Measured properties

[measured] C (graphite, highly oriented pyrolytic graphite, in the basal plane, 293 K): linear thermal expansion coefficient = -1.2 10⁻⁶/K